composition & method & unit cell \\
\hline
Ag2HgGeS4 (orthorhombic) & experiment & b = 6.868 Å \\
U5Ge3 (P63/mcm, Mn5Si3 type) & experiment & a = 8.56 Å \\
PbCl2 (cotunnite) & experiment & a = 4.52 Å, b = 7.61 Å, c = 9.03 Å \\
Sr0.08WO3 (hexagonal) & experiment & a = 7.414 Å, c = 7.569 Å \\